Measured properties

Ni (whisker) | experimental | density 8.98 g/cm³
CaSO4 (γ) | experimental | density 2.61 g/cm³
PtB (hexagonal, theoretical density from lattice) | experimental | density 17.25 g/cm³
La4Ge3S12 (R3c, rhombohedral R3c) | experimental | density 4.37 g/cm³